Laboratory data

composition	unit cell (lab-measured)
GeSe (SnS type)	c = 4.4 Å